Values from experiment

In the laboratory, Ir (Fm-3m, fcc, annealed, 298 K) shows a bulk modulus of 371 GPa.